[experimental] PbS (Fm-3m, NaCl type): electron mobility = 500 cm²/(V s)
[experimental] AgBr (photoelectrons, Hall): electron mobility = 50 cm²/(V s)
[experimental] Cd3As2 (film, evaporated large-grain film 3.6 um thick, degenerate n-type, Hall): electron mobility = 4200 cm²/(V s)
[experimental] Si (1e+17 carriers per cm³, doping 1e17 cm-3, read from mobility-doping curves): electron mobility = 650 cm²/(V s)
[experimental] InN (film, 3e+16 carriers per cm³, n-type, 150 K): electron mobility = 5000 cm²/(V s)
[experimental] CdS (film, epitaxial on GaAs by CSVT, highest value obtained): electron mobility = 241 cm²/(V s)
[experimental] GaAs (film, 6.6e+14 carriers per cm³, n-type vapour phase epitaxial, carriers given as N_D-N_A, Hall, 295 K): electron mobility = 8600 cm²/(V s)
[experimental] AgBr (photoelectrons, drift): electron mobility = 75 cm²/(V s)